## Si (p-type Si, with PtSi)
Measured results
Schottky barrier for holes: 0.23 eV

## GaN (ion sputtered and annealed surface, with Mg)
Measured results
Schottky barrier for holes: 1.9 eV

## SiC (P63mc, 4H, p-type, before anneal, with Ni)
Measured results
Schottky barrier for holes: 1.6 eV

## CdTe ((100) face, as-deposited electroless contact, HNO3-HCl-tartaric acid etch, with Au)
Measured results
Schottky barrier for holes: 0.3 eV

## Si (low-doped p-type, with CoSi2)
Measured results
Schottky barrier for holes: 0.48 eV

## GaAs (excess group-V element expected at interface, with Au)
Measured results
Schottky barrier for holes: 0.5 eV

## Ge (Fermi level above valence maximum at interface, from Schottky barrier data, with Au)
Measured results
Schottky barrier for holes: 0.07 eV

## SiC (P63mc, 6H, p-type, with Au, 300 K)
Measured results
Schottky barrier for holes: 1.4 eV

## GaN (p-type, chemically cleaned, air-exposed, with Pt)
Measured results
Schottky barrier for holes: 1.4 eV

## Si (p-type, unannealed contact, no native oxide layer, with Al)
Measured results
Schottky barrier for holes: 0.4 eV

## Si ((100) face, p-type, with Ti)
Measured results
Schottky barrier for holes: 0.6 eV

## AlSb (p-type)
Measured results
Schottky barrier for holes: 0.55 eV

## Si ((111) face, single-crystalline epitaxial silicide, with ErSi2)
Measured results
Schottky barrier for holes: 0.73 eV

## SiC (P63mc, (0001) face, 4H, annealed at 300 C, with Ni)
Measured results
Schottky barrier for holes: 1.4 eV

## Si (p-type, with Al)
Measured results
Schottky barrier for holes: 0.4 eV

## GaSb (interface Fermi level above valence band maximum, with Au)
Measured results
Schottky barrier for holes: 0.07 eV

## Si (p-type, after 300 C heat treatment, with Al)
Measured results
Schottky barrier for holes: 0.5 eV

## Si ((100) face, p-type, epitaxial, 7-fold {111}A interface, with NiSi2)
Measured results
Schottky barrier for holes: 0.45 eV

## GaN (film, Ni/Au contact annealed in O2 at 550 C, Mg-doped p-GaN on AlGaN heterostructure, patterned sapphire substrate, with Ni)
Measured results
Schottky barrier for holes: 0.54 eV

## GaAs (p-type, with Al, 300 K)
Measured results
Schottky barrier for holes: 0.56 eV

## Si (p-type, with Au)
Measured results
Schottky barrier for holes: 0.3 eV

## GaAs (interface Fermi level relative to valence band maximum, with Au)
Measured results
Schottky barrier for holes: 0.52 eV

## GaAs (5e+16 carriers per cm³, p-type, contact baked at 90-120 C only, with Au)
Measured results
Schottky barrier for holes: 0.5 eV

## Si ((100) face, p-type, with Pd2Si)
Measured results
Schottky barrier for holes: 0.34 eV

## ZnSe (interface Fermi level above valence-band maximum, with Au)
Measured results
Schottky barrier for holes: 1.3 eV

## GaAs (p-type, as-deposited contact, beta-AuZn phase, with AuZn)
Measured results
Schottky barrier for holes: 0.4 eV

## HfO2 (film, monoclinic, insulator valence band edge below metal Fermi level, with TiN)
Measured results
Schottky barrier for holes: 3.7 eV

## CuInSe2 ((011) face, chalcopyrite, approximate; reactive interface with metallic In formed, with Mo)
Measured results
Schottky barrier for holes: 0.8 eV

## Si (p-type, approximate, with Cr, 300 K)
Measured results
Schottky barrier for holes: 0.5 eV

## Si (p-type, with TaSi2)
Measured results
Schottky barrier for holes: 0.52 eV

## Si ((110) face, p-type, epitaxial, 7-fold {111}A interface, with NiSi2)
Measured results
Schottky barrier for holes: 0.45 eV

## GaAs ((110) face, p-type, chemically etched surface, with Mg, 300 K)
Measured results
Schottky barrier for holes: 0.72 eV